Measured properties

formula	thermal conductivity (lab-measured) [W/(m K)]
Ni (99.8% pure, 300 K)	91
KCl (200 K)	11
Be	188
Si3N4 (ceramic, hexagonal)	9.5
MgO (500 K)	32
Bi (300 K)	7.8
Al2O3 (along c, 373 K)	22
Cu (373 to 814 K)	377
Ga (along c, 150 K)	17
SnSe (polycrystal, total, 300 K)	0.65
CaF2 (Fm-3m, 250 K)	13
Al2O3 (ceramic, 99.5% Al2O3, density 3.8 g/cm3, 323 K)	25
V (100 K)	36
CrN (fcc)	12
KCl (typical, depends on purity and specimen size, 0.6 K)	5
Ti3SiC2 (312 MAX phase, lattice part, 298 K)	3.8
ZrN0.92 (ceramic, 300 K)	28
Mg (80 K)	202
Tl2GeTe3 (Tl2SnTe3 type, lattice part, 298 K)	0.29
Cu0.805Zn0.195 (polycrystal, α (fcc), nominal composition, converted from wt% Zn)	142
Si (film, n-type doped polysilicon)	29
Gd2Zr2O7 (673 K)	1.3
CaO (ceramic, 373 K)	14
Al (99.5% purity, 293 K)	204
Sb2Te3 (film, 250 nm thick, molecular beam epitaxy)	0.42
CoSb3 (300 K)	8.9
Cu2GeSe3 (tetragonal, with excess Ge, 300 K)	2.4
SiO2 (quartz, along c, 748 K)	5.2
BeO (ceramic, high-conductivity ceramic, 298 K)	310
Ge38Sb8I8 (Pm-3n, type I clathrate, 300 K)	1.1
PbO (ceramic, bulk density 7.98 g/cm3, not fully dense, 366 K)	2.2
Ni (300 K)	91